Measured properties

K by measurement -> elastic constant C12 3.33 GPa
TiO2 (tetragonal) by measurement -> elastic constant C12 176.6 GPa
Co (hexagonal, 298 K) by measurement -> elastic constant C12 165.1 GPa
Cd (P63/mmc, hcp, 298 K) by measurement -> elastic constant C12 40.4 GPa
Cd by measurement -> elastic constant C12 40 GPa
Al (fcc) by measurement -> elastic constant C12 60.9 GPa
TiO2 (tetragonal) by measurement -> elastic constant C12 178 GPa
W (Im-3m, bcc, adiabatic, 300 K) by measurement -> elastic constant C12 205 GPa
GaN (298 K) by measurement -> elastic constant C12 145 GPa
Au (Fm-3m, fcc, 600 K) by measurement -> elastic constant C12 155.5 GPa
MgCO3 (R-3c, magnesite) by measurement -> elastic constant C12 75.6 GPa
Be (P63/mmc, hcp α, 99.1% pure, 373 K) by measurement -> elastic constant C12 18.5 GPa
LiF (Fm-3m, rocksalt) by measurement -> elastic constant C12 45 GPa
Al (300 K) by measurement -> elastic constant C12 60.74 GPa
MgAl2O4 (Fd-3m, spinel, natural crystal, adiabatic, cation-disordered by quenching from about 1060 K, 298 K) by measurement -> elastic constant C12 155.4 GPa
CaO (Fm-3m, B1) by measurement -> elastic constant C12 57.67 GPa
Ni (298 K) by measurement -> elastic constant C12 158 GPa
Fe2.22Mg0.60Ca0.09Mn0.09Al2Si3O12 (garnet, 298 K) by measurement -> elastic constant C12 112.5 GPa
CdTe (F-43m, zincblende) by measurement -> elastic constant C12 37 GPa
Ni3Al (Pm-3m, L1_2, extrapolated to 0 K, 0 K) by measurement -> elastic constant C12 149 GPa
Ga by measurement -> elastic constant C12 46.01 GPa
K (Im-3m, bcc) by measurement -> elastic constant C12 3.153 GPa
Ta (bcc) by measurement -> elastic constant C12 160 GPa
H2O (hexagonal ice, 268 K) by measurement -> elastic constant C12 7.07 GPa